[measured] Ga2O3 (C2/m, 3e+17 carriers per cm³, β, n-type, ideality factor 1.07, with Pt): Schottky barrier for electrons = 1 eV
[measured] GaAs ((110) face, 1e+17 carriers per cm³, n-type, Si-doped, UHV-cleaved, annealed at 630 K after Al deposition, with Al): Schottky barrier for electrons = 0.8 eV
[measured] ZnO ((0001) face, Zn-polar, ideality factor 1.15, with Au): Schottky barrier for electrons = 0.63 eV
[measured] GaAs (n-type, Ti/Pt/Au stack, cleaned in open air, with Ti): Schottky barrier for electrons = 0.78 eV
[measured] SiC (P63mc, (0001) face, 6H, n-type, Si-face, as-deposited contact, with Al): Schottky barrier for electrons = 0.3 eV
[measured] Si ((001) face, n-type, laterally homogeneous contact, with CrSi2): Schottky barrier for electrons = 0.66 eV
[measured] SiC (P63mc, film, (0001) face, 4H, n-type, as deposited, with W): Schottky barrier for electrons = 1.2 eV
[measured] Hg0.3Cd0.7Te ((111) face, I:KI:HBr etched surface, with Pt): Schottky barrier for electrons = 0.69 eV
[measured] GaAs (n-type, surface heat-cleaned at 580 C before Al deposition, with Al): Schottky barrier for electrons = 0.74 eV
[measured] Si (amorphous, film, undoped hydrogenated a-Si by hot-wire CVD, assumed mobility and density of states, ideality factor 1.70, with Pd): Schottky barrier for electrons = 0.94 eV
[measured] Si ((111) face, type B epitaxial NiSi2, with NiSi2): Schottky barrier for electrons = 0.79 eV
[measured] Si (n-type; average where reported values spread, with Ni, 300 K): Schottky barrier for electrons = 0.74 eV
[measured] CdS (vacuum cleaved, with Pt, 300 K): Schottky barrier for electrons = 0.85 eV
[measured] GaAs (with Cu, 300 K): Schottky barrier for electrons = 0.82 eV
[measured] CdTe (n-type, highest reported value, with Ni, 300 K): Schottky barrier for electrons = 0.83 eV
[measured] SiC (P63mc, 1e+16 carriers per cm³, 4H, n-type, with Ti): Schottky barrier for electrons = 0.99 eV
[measured] GaAs (tungsten nitride WNx gate, commercial MESFET, 298 K): Schottky barrier for electrons = 0.65 eV
[measured] ZnO (film, ideality factor 2.68, MBE film on p-type Si, with Au, 298 K): Schottky barrier for electrons = 0.68 eV
[measured] PbO (film, passive film grown on the metal, in electrolyte, with Pb): Schottky barrier for electrons = 1 eV
[measured] SiC ((0001) face, 6H, n-type, not corrected for image-force lowering, with Ni): Schottky barrier for electrons = 1.1 eV
[measured] GaAs (n-type, with ScAs): Schottky barrier for electrons = 0.81 eV
[measured] CdS (vacuum cleaved, with Ag, 300 K): Schottky barrier for electrons = 0.58 eV
[measured] GaP (n-type, with Mg): Schottky barrier for electrons = 1.1 eV
[measured] SiC (n-type; average where reported values spread, with Al, 300 K): Schottky barrier for electrons = 1.3 eV